Reported measurements

La0.18Y1.82O3 (polycrystal, at 4000 nm, 298 K) by measurement -> refractive index 1.8
CuSeO3(H2O)2 (P212121, at 589 nm, chalcomenite, middle principal value) by measurement -> refractive index 1.7
BaTiO3 (at 632.8 nm, 4mm, in the basal plane) by measurement -> refractive index 2.4
Al (at 5000 nm) by measurement -> refractive index 8.2